Pb (fitted to room-temperature data, calorimetric, 298 K) was studied experimentally, and its Debye temperature equals 88 K.
As measured, Fe (calorimetric) is found to have a Debye temperature of 453 K.
Rb8Na16Si136 (type-II clathrate, diffraction) was studied experimentally, and its Debye temperature equals 400 K.
As measured, Mg (low-temperature value) is found to have a Debye temperature of 400 K.
As measured, Tl (Debye fit to heat capacity where Cv is about half the Dulong-Petit value, calorimetric) is found to have a Debye temperature of 96 K.
Y (from measurements near half the Debye temperature) was studied experimentally, and its Debye temperature equals 230 K.
PrNi5 (calorimetric) was studied experimentally, and its Debye temperature equals 334 K.
As measured, Cu (limit T to 0 K, calorimetric, 0 K) is found to have a Debye temperature of 345 K.
GdRh was studied experimentally, and its Debye temperature equals 198 K.
HgSe was studied experimentally, and its Debye temperature equals 151 K.
As measured, Kr (solid, calorimetric) is found to have a Debye temperature of 72 K.
As measured, Ni (Fm-3m, fcc) is found to have a Debye temperature of 450 K.
As measured, O (cubic, low-temperature value) is found to have a Debye temperature of 46 K.
As measured, Al (low-temperature limit T to 0, calorimetric) is found to have a Debye temperature of 428 K.
K (Debye fit where cv is half the Dulong-Petit value, calorimetric) was studied experimentally, and its Debye temperature equals 100 K.
Hg (solid, from specific heat at T near half the Debye temperature, calorimetric) was studied experimentally, and its Debye temperature equals 100 K.